Measurements on Co (99.0-99.7% purity, for Co, 1323 to 1523 K) yield an activation energy of diffusion of 2.9 eV.
By experiment, one obtains for InAs (F-43m, zincblende, for In) an activation energy of diffusion of 4 eV.
Measurements on Si (intrinsic, singly negative vacancy term, for P) yield an activation energy of diffusion of 4 eV.
Measurements on AgCl (for Ag, 423 to 623 K) yield an activation energy of diffusion of 0.89 eV.
Measurements on Mo5Si3 (vacuum siliconizing of Mo, for Si) yield an activation energy of diffusion of 5.5 eV.
By experiment, one obtains for Ti (β (bcc), self-diffusion, for Ti) an activation energy of diffusion of 1.4 eV.
By experiment, one obtains for Cu (for Co) an activation energy of diffusion of 2.2 eV.
Measurements on CoO (annealed in air, for O) yield an activation energy of diffusion of 4.1 eV.
Measurements on Pb (for Pb) yield an activation energy of diffusion of 1.1 eV.
Measurements on SiC (for Ga) yield an activation energy of diffusion of 5.5 eV.